Laboratory data

Ni0.957Co0.043 (for Co, 1486 to 1641 K) by measurement -> activation energy of diffusion 62.4 kcal/mol
GeO2 (amorphous, vitreous, for He) by measurement -> activation energy of diffusion 8 kcal/mol
Cu0.9892Ni0.0108 (for Cu, 1053 to 1163 K) by measurement -> activation energy of diffusion 48.9 kcal/mol
Fe (γ, interdiffusion, 0.6-4.6 at.% As, for As) by measurement -> activation energy of diffusion 58.9 kcal/mol
Co (for Co) by measurement -> activation energy of diffusion 62.5 kcal/mol
Ag (for Sn, 865 to 1210 K) by measurement -> activation energy of diffusion 39.3 kcal/mol
Fe (α, paramagnetic, for Fe, 1082 to 1174 K) by measurement -> activation energy of diffusion 61.3 kcal/mol
Mo (for C) by measurement -> activation energy of diffusion 41 kcal/mol